Experimental results

## CdTe (cubic, 298 K)
Measured results
unit cell: a = 6.486 Å

## Ca12(Co4B4)11 (polycrystal, Gd1+xFe4B4 type)
Measured results
unit cell: a = 6.992 Å

## Cu0.02Cd0.98TiO3 (R-3, powder, ilmenite)
Measured results
unit cell: a = 5.238 Å, c = 14.813 Å

## Sr1.61La0.26Ba0.13FeMoO6 (I4/m, polycrystal, tetragonal double perovskite)
Measured results
unit cell: a = 5.584 Å, c = 7.921 Å